In the laboratory, UO2 (face-centered cubic, theoretical density, 298 K) shows a density of 10.97 g/cm³. In the laboratory, Sb (compressed, 298 K) shows a density of 6.691 g/cm³. In the laboratory, Na8Pb2(Si2Se6)2 (monoclinic, calculated from X-ray cell) shows a density of 4.19 g/cm³. In the laboratory, SiO2 (amorphous, fused quartz, initial sample density) shows a density of 2.204 g/cm³. According to lab measurements, Cu3(AsO4)2 (P21, lammerite, measured specific gravity) has a density of 5.18 g/cm³. According to lab measurements, BaAl2(PO4)2(OH)2 (jagowerite) has a density of 4.01 g/cm³. According to lab measurements, NaAlSi3O8 (albite, initial density before shock) has a density of 2.61 g/cm³. According to lab measurements, H2SeO4 has a density of 2.96 g/cm³. In the laboratory, PbTe (altaite, 293 K) shows a density of 8.16 g/cm³. In the laboratory, Ir (Fm-3m, fcc, from unit cell) shows a density of 22.553 g/cm³. According to lab measurements, MgO has a density of 3.63 g/cm³. According to lab measurements, Al2ErGe2 (P-3m1, powder, Al2CaSi2 type, X-ray density) has a density of 6.032 g/cm³. According to lab measurements, Ca (specific gravity, water at 0 C = 1) has a density of 1.578 g/cm³. According to lab measurements, Fe (commercial purity) has a density of 7.86 g/cm³. According to lab measurements, SrCdSnSe4 (orthorhombic, calculated from X-ray cell) has a density of 5.196 g/cm³. According to lab measurements, KAlSi3O8 (P-1, microcline, given as specific gravity) has a density of 2.55 g/cm³. In the laboratory, Fe(SO4)(OH)(H2O)2 (P21/m, butlerite, from X-ray cell) shows a density of 2.596 g/cm³. According to lab measurements, Na2Al2Si3O10(H2O)2 (natrolite, approximate, natural mineral) has a density of 2.2 g/cm³. According to lab measurements, Si3N4 (reinforcement filament or whisker, from specific gravity) has a density of 3.2 g/cm³. In the laboratory, KAlSiO4 (kaliophilite, orthorhombic) shows a density of 2.6 g/cm³. According to lab measurements, BaTiO3 (P4mm, tetragonal, 299 K) has a density of 6.06 g/cm³. In the laboratory, CoAs2 (safflorite) shows a density of 7.2 g/cm³. In the laboratory, Ba5Fe9S18 (P4/ncc, X-ray density) shows a density of 3.89 g/cm³. In the laboratory, Na8Eu2(Si2S6)2 (monoclinic) shows a density of 2.823 g/cm³.